Measured properties

[experimental] ZrN: resistivity = 21 μΩ cm
[experimental] Co (polycrystal, 5 um grain size): resistivity = 7.5 μΩ cm
[experimental] Al (electrical conductivity, high-purity, approximate, 300 K): resistivity = 2.65 μΩ cm
[experimental] Co66Fe5Cr9Si5B15 (amorphous): resistivity = 160 μΩ cm
[experimental] Ti4AlN3 (ceramic): resistivity = 200 μΩ cm
[experimental] Cu0.381Ni0.619 (alloy, composition converted from wt%, 400 K): resistivity = 48.49 μΩ cm
[experimental] Ni (298 K): resistivity = 8.47 μΩ cm
[experimental] Rb (300 K): resistivity = 13.32 μΩ cm